Measured properties

[measured] ZnS: hole mass = 0.35 m_e
[measured] CdS (1.7 K): hole mass = 0.81 m_e
[measured] SiC (lightly doped, 300 K): hole mass = 1.2 m_e
[measured] GaAs (p-type, cyclotron mass, B along [100], light holes, 77 K): hole mass = 0.091 m_e
[measured] GaSb (band curvature, light holes, 298 K): hole mass = 0.06 m_e
[measured] PbSe (from low-temperature measurements, longitudinal): hole mass = 0.068 m_e
[measured] Ge (heavy holes, 300 K): hole mass = 0.3 m_e
[measured] PbSe (band edge, transverse, 4 K): hole mass = 0.034 m_e
[measured] HgTe (F-43m, zincblende, heavy holes): hole mass = 0.3 m_e
[measured] Te (low temperature, small systematic error from permittivity used, in the basal plane): hole mass = 0.11 m_e
[measured] GaSb (optical effective mass, p-type, constant up to about 6e19 cm-3, 298 K): hole mass = 0.19 m_e
[measured] GaSb (band curvature mass, light holes, 298 K): hole mass = 0.06 m_e
[measured] AlSb (F-43m, zincblende, heavy holes, 300 K): hole mass = 0.5 m_e
[measured] InSb: hole mass = 0.4 m_e
[measured] SnS (along b): hole mass = 0.2 m_e
[measured] ZnSnAs2 (preliminary): hole mass = 0.5 m_e
[measured] GaAs (zincblende, density-of-states, 300 K): hole mass = 0.53 m_e
[measured] GaAs (heavy holes, 4.2 K): hole mass = 0.47 m_e
[measured] ZnSe (cubic, approximate value): hole mass = 0.75 m_e
[measured] InSb (6.1e+18 carriers per cm³, optical effective mass, p-type): hole mass = 0.18 m_e
[measured] PbTe (curvature mass, multiple valence band maxima, longitudinal, 298 K): hole mass = 0.27 m_e
[measured] Cu2O: hole mass = 0.58 m_e
[measured] InP (F-43m, zincblende, light holes, 110 K): hole mass = 0.12 m_e
[measured] GaN: hole mass = 1.5 m_e